According to lab measurements, Mn5(AsO4)2(OH)4 (arsenoklasite, natural mineral) has a refractive index of 1.81.
According to lab measurements, Ca16Si24O60(OH)8(H2O)14 (P-1, at 589 nm, gyrolite, natural mineral, middle principal value) has a refractive index of 1.548.
In the laboratory, CdSe (at 800 nm, in the basal plane, 298 K) shows a refractive index of 2.6448.
In the laboratory, MgF2 (at 706.525 nm, along c, 294 K) shows a refractive index of 1.3877.
In the laboratory, MnSiO3 (at 589 nm, rhodonite) shows a refractive index of 1.7.
According to lab measurements, Ca3Si2O7 (at 589 nm, least principal value) has a refractive index of 1.641.
According to lab measurements, LiGaO2 (at 1064 nm, greatest principal value) has a refractive index of 1.7433.
In the laboratory, CaSO4(H2O)2 (at 486 nm, gypsum, greatest principal value) shows a refractive index of 1.5352.
In the laboratory, SiO2 (at 7000 nm, quartz, in the basal plane, 291 K) shows a refractive index of 1.167.
According to lab measurements, Ca4B10O19(H2O)7 (at 589 nm, priceite, natural, Panderma, middle principal value) has a refractive index of 1.591.
In the laboratory, BePb3F8 (at 589 nm) shows a refractive index of 1.725.
In the laboratory, Y3Al5O12 (Ia-3d, at 1064 nm, garnet, doped with 1.4e20 cm-3 Nd3+, 300 K) shows a refractive index of 1.82.
In the laboratory, (NH4)2Mg(SO4)2(H2O)6 (at 656.3 nm, boussingaultite, least principal value) shows a refractive index of 1.4689.
In the laboratory, LiNbO3 (at 623.4 nm, doped with 5 mol% MgO, Li/Nb = 0.946 (congruent melt), along c) shows a refractive index of 2.1938.
In the laboratory, Fe7Si8O22F2 (at 589 nm, greatest principal value) shows a refractive index of 1.69.
In the laboratory, NaLiZrSi6O15 (Cmce, at 589 nm, zektzerite, greatest principal value) shows a refractive index of 1.584.
According to lab measurements, BaTiO3 (at 546 nm, tetragonal, along c) has a refractive index of 2.4.
According to lab measurements, W (at 775 nm) has a refractive index of 3.68.
In the laboratory, HgS (at 671 nm, cinnabar, natural mineral, along c) shows a refractive index of 3.146.
According to lab measurements, Mg1.6Fe0.4SiO4 (Pnma, at 589 nm, olivine, greatest principal value) has a refractive index of 1.712.
In the laboratory, SnO2 (P42/mnm, at 589 nm, cassiterite, greatest principal value) shows a refractive index of 2.098.
In the laboratory, SiO2 (at 589 nm, tridymite M (monoclinic), natural, greatest principal value) shows a refractive index of 1.481.
In the laboratory, Na2Mg(SO4)2(H2O)4 (at 589 nm, blodite, least principal value) shows a refractive index of 1.48.
In the laboratory, BaF2 (infrared optical material) shows a refractive index of 1.46.